Measurements on CsBr (4.2 K) yield an elastic constant C11 of 34 GPa.

Measurements on SiO2 (alpha quartz) yield an elastic constant C11 of 87 GPa.

By experiment, one obtains for Ba2Si2TiO8 (fresnoite, 298 K) an elastic constant C11 of 166 GPa.

By experiment, one obtains for AgMg (beta', 500 K) an elastic constant C11 of 81 GPa.

Measurements on Ni (293 K) yield an elastic constant C11 of 246 GPa.

By experiment, one obtains for AlSb (F-43m, zinc blende, 300 K) an elastic constant C11 of 88 GPa.

By experiment, one obtains for GaAs an elastic constant C11 of 120 GPa.

By experiment, one obtains for CdS (hexagonal, adiabatic, 300 K) an elastic constant C11 of 84 GPa.

Measurements on InP (F-43m, sphalerite) yield an elastic constant C11 of 103 GPa.

By experiment, one obtains for ZnS (F-43m, zinc blende, 298 K) an elastic constant C11 of 108 GPa.

By experiment, one obtains for KF (Fm-3m, rocksalt) an elastic constant C11 of 65 GPa.

By experiment, one obtains for Si (Fd-3m, diamond, p-type, 160 ohm cm, 298 K) an elastic constant C11 of 165 GPa.

Measurements on CaF2 yield an elastic constant C11 of 171 GPa.

By experiment, one obtains for NiAl (Pm-3m, B2, 1173 K) an elastic constant C11 of 184 GPa.

By experiment, one obtains for Al2O3 (R-3c, corundum, 298 K) an elastic constant C11 of 490 GPa.

By experiment, one obtains for GaN (P63mc, film, wurtzite, 298 K) an elastic constant C11 of 365 GPa.